Values from experiment

compound, source, bond length [Å]
"AlAs (F-43m, zinc blende, for Al-As)", measured, 2.442